Si (n-type, with Cu, 300 K) was studied experimentally, and its Schottky barrier for electrons equals 0.59 eV. As measured, SiC (P63mc, 4H, Si-face, hydrogen-terminated before metallization, with Ni) is found to have a Schottky barrier for electrons of 1.75 eV. GaAs ((110) face, n-type, air-exposed cleaved surface, after 370 C anneal, with Al, C-V) was studied experimentally, and its Schottky barrier for electrons equals 0.9 eV. Si ((111) face, intimate contact on vacuum-cleaved surface, with Fe) was studied experimentally, and its Schottky barrier for electrons equals 0.63 eV. Si ((111) face, type-B epitaxial interface, thick (700-1000 A) silicide, flat-band, with NiSi2) was studied experimentally, and its Schottky barrier for electrons equals 0.79 eV. As measured, Si ((100) face, n-type, unpassivated surface, with Cr) is found to have a Schottky barrier for electrons of 0.61 eV. GaAs (n-type, after 350 C heat treatment in H2, ideality 1.01, with Au) was studied experimentally, and its Schottky barrier for electrons equals 0.86 eV. As measured, GaAs0.67P0.33 ((001) face, n-type, laterally homogeneous, image-force lowering not corrected, with Co) is found to have a Schottky barrier for electrons of 1.04 eV. As measured, Si (lightly doped n-type, with Pt) is found to have a Schottky barrier for electrons of 0.85 eV. SiC (P63mc, (0001) face, 4H, n-type, contact annealed at 500 C, with Ti) was studied experimentally, and its Schottky barrier for electrons equals 1.23 eV. As measured, WSe2 (6 nm thick flake, extracted assuming 1.3 eV gap, with Pd) is found to have a Schottky barrier for electrons of 0.82 eV. As measured, In0.1Ga0.9N (film, 6e+17 carriers per cm³, n-type, Ir/Au bilayer contact, annealed at 500 C, with Ir) is found to have a Schottky barrier for electrons of 0.93 eV.